Reported measurements

- V: melting point (lab-measured) 2140 K
- CeTe: melting point (lab-measured) 2090 K
- Mn3Nd2(NO3)12(H2O)24 (congruent, tetracosahydrate): melting point (lab-measured) 350 K
- Mn1.08Bi (Pmma, β (high-temperature phase), incongruent, peritectic): melting point (lab-measured) 719 K
- CaO: melting point (lab-measured) 3210 K
- Nd (β): melting point (lab-measured) 1300 K
- CoO: melting point (lab-measured) 2070 K
- TeF6 (bcc): melting point (lab-measured) 235 K
- Hf (β): melting point (lab-measured) 2520 K
- LiI(H2O)3: melting point (lab-measured) 348 K
- TiO (s-B (high-temperature)): melting point (lab-measured) 2020 K
- Tl3AsSe3 (hexagonal): melting point (lab-measured) 583 K
- HBO2 (β, monoclinic): melting point (lab-measured) 474 K
- Sb2S3 (rhombic): melting point (lab-measured) 824 K
- FeTiO3: melting point (lab-measured) 1640 K
- CuTl(PO3)3 (incongruent): melting point (lab-measured) 871 K